Reported measurements

[experimental] TiBe (Pm-3m, B2, CsCl type, metastable phase, approximate stoichiometry): unit cell = a = 2.94 Å